Values from experiment

As measured, Nd (enthalpy of sublimation at 25 C, 298 K) is found to have a cohesive energy of 77 kcal/mol.
Nb (sublimation enthalpy at 298 K, 298 K) was studied experimentally, and its cohesive energy equals 176 kcal/mol.
As measured, Hf (heat of atomization, 300 K) is found to have a cohesive energy of 160 kcal/mol.
Ne (Fm-3m, fcc) was studied experimentally, and its cohesive energy equals 0.45 kcal/mol.